Reported measurements

By experiment, one obtains for Ho1.162Fe4B4 (for Fe, 300 K) a quadrupole splitting of 0.544 mm/s.

Measurements on GdCo3B2 (for Gd) yield a quadrupole splitting of 7.12 mm/s.

Measurements on Li2.99Ti2.83Fe0.13O7 (Pnma, ramsdellite, octahedral Fe(II), 74% subspectrum; electrochemically lithiated, for Fe) yield a quadrupole splitting of 2.7 mm/s.

By experiment, one obtains for Fe7C3 (film, magnetically split sextet; site with 184 kOe, for Fe, 298 K) a quadrupole splitting of 0.19 mm/s.

Measurements on Na2Fe0.5Ti1.5(PO4)3 (R-3c, Nasicon, high-spin Fe2+, electrochemically sodiated in carbon-coated electrode, for Fe) yield a quadrupole splitting of 2.7 mm/s.

Measurements on Na3Fe(CN)6 (for Fe, 298 K) yield a quadrupole splitting of 0.6 mm/s.

Measurements on SnO (amorphous, film, SnO component of as-deposited film, 3.6% oxygen, for Sn, 295 K) yield a quadrupole splitting of 1.82 mm/s.

Measurements on Sr(Sn2F5)2 (for Sn, 80 K) yield a quadrupole splitting of 1.69 mm/s.

By experiment, one obtains for Fe6.2Mg0.8Si8O22(OH)2 (amphibole, octahedral Fe2+, area fraction 0.31, for Fe, 298 K) a quadrupole splitting of 1.55 mm/s.

Measurements on GdFe3 (R-3m, PuNi3 type, c site, for Fe, 4.2 K) yield a quadrupole splitting of 0.48 mm/s.

By experiment, one obtains for Na2NiFeF7 (for Fe, 100 K) a quadrupole splitting of 0.525 mm/s.

By experiment, one obtains for Gd2Fe14B (4g site, for Gd, 4.2 K) a quadrupole splitting of 4.96 mm/s.